Values from experiment

composition	cohesive energy (experimental) [eV per atom]
TiH2	3.59
Si (enthalpy of evaporation)	4.72
KF (Fm-3m, NaCl structure)	3.79
Pd (tabulated as surface binding energy, taken equal to cohesive energy)	3.89
Au (fcc, heat of evaporation at 298 K, 298 K)	3.786
Be (hexagonal)	3.32
Ni	4.39
Pd (heat of sublimation, read off a published curve)	3.85